Laboratory data

In the laboratory, BaTi4O9 (ceramic, at microwave frequencies) shows a static permittivity of 38.

According to lab measurements, C (diamond, at radar frequencies) has a static permittivity of 5.6.

In the laboratory, VO2 (monoclinic, semiconducting phase, below the metal-semiconductor transition, along perpendicular to a, 298 K) shows a static permittivity of 39.

According to lab measurements, TiO2 (microwave substrate) has a static permittivity of 85.

In the laboratory, K2Sr9Nb20O60 (tetragonal potassium tungsten bronze, single domain, at 1 kHz, along c, 294 K) shows a static permittivity of 800.

According to lab measurements, Bi3.75Nd0.25Ti3O12 (ceramic, plate-like grains) has a static permittivity of 128.

According to lab measurements, RbI (at 2 MHz) has a static permittivity of 5.

In the laboratory, BaMgF4 (along c) shows a static permittivity of 8.4.